Values from experiment

## Th (Fm-3m, α, A1)
Experimental results
superconducting temperature: 1.38 K

## Pb (mean free path 5090 nm)
Experimental results
superconducting temperature: 7.19 K

## CeCu2Si2 (approximate)
Experimental results
superconducting temperature: 0.5 K

## Ag0.7Mo4Se5 (upper end of transition, lower end 5.60 K)
Experimental results
superconducting temperature: 5.96 K